Laboratory data

Measurements on Ni0.8Cr0.2 (for Cr) yield an activation energy of diffusion of 58 kcal/mol. By experiment, one obtains for Ge (for Li) an activation energy of diffusion of 11.8 kcal/mol. Measurements on Ag (for Ag, 893 to 1073 K) yield an activation energy of diffusion of 45.7 kcal/mol. By experiment, one obtains for W (polycrystal, 99.51% pure, for C, 1473 to 1873 K) an activation energy of diffusion of 53.5 kcal/mol. By experiment, one obtains for Zn0.9943Ag0.0057 (for Zn, along c, 593 to 688 K) an activation energy of diffusion of 21.95 kcal/mol. By experiment, one obtains for Mo0.199Nb0.801 (intrinsic diffusion coefficient, for Nb) an activation energy of diffusion of 139.9 kcal/mol. By experiment, one obtains for Co0.81Fe0.15Ti0.04 (polycrystal, for Co, 1373 to 1473 K) an activation energy of diffusion of 51.2 kcal/mol. Measurements on Mo (for Mo) yield an activation energy of diffusion of 113 kcal/mol.